Experimental results

In the laboratory, CuAsS (lautite, for As-As) shows a bond length of 2.5 Å.
In the laboratory, BaUO4 (Pbcm, orthorhombic, shortest U-O bond, for U-O) shows a bond length of 1.9 Å.
According to lab measurements, Cu1.8Mo6S8 (P-1, triclinic, mean intracluster distance, for Mo-Mo, 250 K) has a bond length of 2.7 Å.
In the laboratory, AlTh2 (I4/mcm, CuAl2 type (C16), for Th-Al) shows a bond length of 3.2 Å.
According to lab measurements, Na2ZnCl4(H2O)3 (hexagonal, for Zn-Cl) has a bond length of 2.3 Å.
According to lab measurements, YbC2 (I4/mmm, tetragonal CaC2 type, for C-C) has a bond length of 1.3 Å.
In the laboratory, (NH4)2MnCl6 (Fm-3m, K2PtCl6 type, for Mn-Cl) shows a bond length of 2.2 Å.
In the laboratory, HoFeO3 (Pnma, powder, orthorhombic perovskite, Pbnm setting, shortest Fe-O, to O(1) and O(2), for Fe-O) shows a bond length of 2 Å.
In the laboratory, Ni(OH)2 (CdI2 type, for Ni-O) shows a bond length of 2.1 Å.
In the laboratory, NiTe (P63/mmc, powder, NiAs type, for Ni-Te) shows a bond length of 2.7 Å.
According to lab measurements, H2O (P63/mmc, Ih, for O-H, 15 K) has a bond length of 1 Å.
According to lab measurements, Bi (R-3m, rhombohedral arsenic structure (A7), intralayer distance, for Bi-Bi) has a bond length of 3.1 Å.
In the laboratory, LiAlB2O5 (C2/c, powder, shortest of several, Li1 site, for Li-O) shows a bond length of 1.9 Å.
According to lab measurements, U2AlCu3 (P63/mmc, MgZn2 type, for Cu-Cu) has a bond length of 2.4 Å.
According to lab measurements, Fe3O4 (Fd-3m, inverse spinel, octahedral site, for Fe-O, 298 K) has a bond length of 2.1 Å.
According to lab measurements, CaO (Fm-3m, NaCl type, for Ca-O) has a bond length of 2.4 Å.